{"formula": "Dy (P63/mmc, hcp, paramagnetic to helical)", "source": "measured", "Néel temperature [K]": 176}
{"formula": "TbFeO3 (perovskite, rare-earth sublattice ordering, not Fe)", "source": "measured", "Néel temperature [K]": 3.1}
{"formula": "SrFeAsF", "source": "measured", "Néel temperature [K]": 130}
{"formula": "MnSi (helical magnetic ordering temperature, not a simple antiferromagnet)", "source": "measured", "Néel temperature [K]": 30}